Reported measurements

Task: give the experimental result for AuI (298 K).
Answer: standard entropy 28.5 cal/(mol K)

Q: What standard entropy has been measured for S (β-monoclinic, 298.16 K)?
A: 7.78 cal/(mol K).

Task: give the experimental result for TlSe (298 K).
Answer: standard entropy 24.6 cal/(mol K)

Q: What standard entropy has been measured for SrS?
A: 17 cal/(mol K).

Q: What standard entropy has been measured for Ag2S (298 K)?
A: 34.8 cal/(mol K).

Q: What standard entropy has been measured for Nd (hexagonal)?
A: 17.54 cal/(mol K).

Task: give the experimental result for GdCl3(H2O)6 (heat capacity extrapolated from below about 260 K to 298 K, 298 K).
Answer: standard entropy 93.6 cal/(mol K)

Task: give the experimental result for Be3N2 (α, cubic, 298 K).
Answer: standard entropy 8.16 cal/(mol K)

Q: What standard entropy has been measured for Pb (298.16 K)?
A: 15.514 cal/(mol K).

Task: give the experimental result for TiN (S298 - S0, without zero-point entropy, 298 K).
Answer: standard entropy 7.24 cal/(mol K)

Task: give the experimental result for ZrN (298 K).
Answer: standard entropy 9.23 cal/(mol K)

Task: give the experimental result for PuO1.61 (bcc cubic, corrected to 298 K; phase stable only above 620 K, 298 K).
Answer: standard entropy 19.2 cal/(mol K)